Reported measurements

As measured, BaTiO3 (ceramic, 3D printed by DLP, sintered) is found to have a piezoelectric coefficient d33 of 163 pC/N.
Bi0.43Pb0.57Sc0.43Ti0.57O3 ([001] poled, domain engineered, along [001]) was studied experimentally, and its piezoelectric coefficient d33 equals 1150 pC/N.
Sr2Bi4Ti5O18 (ceramic) was studied experimentally, and its piezoelectric coefficient d33 equals 26 pC/N.
As measured, BaTiO3 (tetragonal, poled multidomain, 90° domain size 14 um, along [111], 298 K) is found to have a piezoelectric coefficient d33 of 289 pC/N.
Bi4Ti2.98W0.01Nb0.01O12 (ceramic, 298 K) was studied experimentally, and its piezoelectric coefficient d33 equals 32 pC/N.
As measured, CaBi2Nb2O9 (ceramic, approximate, no grain orientation) is found to have a piezoelectric coefficient d33 of 5 pC/N.
BaTiO3 (tetragonal, engineered neutral domains, domain size 60 um, along [111], 298 K) was studied experimentally, and its piezoelectric coefficient d33 equals 241 pC/N.
As measured, Bi0.4875Na0.4375K0.05Ba0.025TiO3 (ceramic, 298 K) is found to have a piezoelectric coefficient d33 of 109 pC/N.
As measured, K0.5Na0.5NbO3 (ceramic, air-fired, poled ceramic) is found to have a piezoelectric coefficient d33 of 80 pC/N.
(PbZn0.3333Nb0.6667O3)0.92(PbTiO3)0.08 (rhombohedral, poled along nonpolar <001>, approximate, along [001]) was studied experimentally, and its piezoelectric coefficient d33 equals 2500 pC/N.
Bi0.7Sr0.3Fe0.7Ti0.3O3 (ceramic, approximate, poled) was studied experimentally, and its piezoelectric coefficient d33 equals 60 pC/N.
PbMg0.2167Nb0.4333Ti0.35O3 (ceramic, monoclinic Pm perovskite, poled, hot pressed at 900 C, 0.15 um grain size, 298 K) was studied experimentally, and its piezoelectric coefficient d33 equals 290 pC/N.
As measured, BaTiO3 (ceramic, poled ceramic, density 5500 kg/m3, printed as d11 (longitudinal), 293 K) is found to have a piezoelectric coefficient d33 of 150 pC/N.
Pb0.988(Ti0.48Zr0.52)0.976Nb0.024O3 (ceramic, perovskite, tetragonal, poled) was studied experimentally, and its piezoelectric coefficient d33 equals 374 pC/N.
Bi0.465Na0.395K0.07Ba0.07TiO3 was studied experimentally, and its piezoelectric coefficient d33 equals 170 pC/N.
As measured, BaTiO3 (ceramic, polarized, from industrial-grade raw materials) is found to have a piezoelectric coefficient d33 of 120 pC/N.
K0.495Na0.48Ca0.01Bi0.015Nb0.9264Sb0.0336Zr0.01Hf0.03O3 (ceramic, <001> textured, 98% orientation degree, along [001]) was studied experimentally, and its piezoelectric coefficient d33 equals 700 pC/N.
SrBi2Nb1.9V0.1O9 (ceramic, hot-forged, grain-oriented) was studied experimentally, and its piezoelectric coefficient d33 equals 31.7 pC/N.
BaTiO3 (ceramic, perovskite, conventional ceramic) was studied experimentally, and its piezoelectric coefficient d33 equals 190 pC/N.
Mg3B7O13Cl (boracite, sign convention uncertain) was studied experimentally, and its piezoelectric coefficient d33 equals 0.6 pC/N.
As measured, Li0.04(K0.5Na0.5)0.96NbO3 is found to have a piezoelectric coefficient d33 of 48.1 pC/N.
Bi0.48Na0.48Sr0.04Ti0.96Zr0.04O3 (ceramic) was studied experimentally, and its piezoelectric coefficient d33 equals 100 pC/N.
As measured, Bi0.4633Na0.39K0.0733Ba0.0733TiO3 (ceramic, approximate) is found to have a piezoelectric coefficient d33 of 134.8 pC/N.
As measured, Ba(Zr0.08Ti0.92)O3 (ceramic) is found to have a piezoelectric coefficient d33 of 130 pC/N.